Experimental results

Si (at 1550 nm, 100 K) by measurement -> refractive index 3.4
PbCuSO4(OH)2 (at 589 nm, linarite, middle principal value) by measurement -> refractive index 1.8
K2H(IO3)2Cl (at 530 nm, along b, 298 K) by measurement -> refractive index 1.9
BeAl2O4 (at 589 nm, chrysoberyl, alexandrite, trace Cr, Burma, least principal value) by measurement -> refractive index 1.7
Be3Al2Si6O18 (P6/mcc, at 589 nm, beryl, natural emerald, Chivor, Colombia, median, along c) by measurement -> refractive index 1.6
NaAl4Fe7(PO4)5(PMo12O40)(OH)16(H2O)56 (at 589 nm, paramendozavilite, greatest principal value) by measurement -> refractive index 1.7
Na0.2Ca0.8Al1.8Si2.2O8 (at 589 nm, plagioclase (bytownite), low temperature modification, greatest principal value) by measurement -> refractive index 1.6
CaTiO3 (greatest principal value) by measurement -> refractive index 2.4